Values from experiment

- Zn (powder, at 589 nm): refractive index (experimental) 1.0402
- ZnFe4(SO4)6(OH)2(H2O)18 (at 589 nm, zincocopiapite, middle principal value): refractive index (experimental) 1.554
- ZrSiO4 (at 589 nm, zircon, least principal value): refractive index (experimental) 1.94
- Al2SiO5 (at 589 nm, andalusite, least principal value): refractive index (experimental) 1.635
- KI (Fm-3m, at 486 nm, rock-salt): refractive index (experimental) 1.6876
- KH2PO4 (at 589 nm, tetragonal, in the basal plane, 298 K): refractive index (experimental) 1.51
- Li4SiO4 (at 589 nm, pseudohexagonal, greatest principal value): refractive index (experimental) 1.61
- Na2Cu(SO4)2(H2O)2 (at 589 nm, kroehnkite, biaxial crystal): refractive index (experimental) 1.578
- (NH4)H2PO4 (at 546 nm, zero field): refractive index (experimental) 1.48
- AgI (in the basal plane): refractive index (experimental) 2.21
- Mg2Al2SiO5(OH)4 (at 589 nm, amesite, uniaxial natural mineral, along c): refractive index (experimental) 1.612
- CuPbFe2(SO4)2(OH)6(H2O) (beaverite, natural mineral plates in mixture with plumbojarosite, in the basal plane): refractive index (experimental) 1.84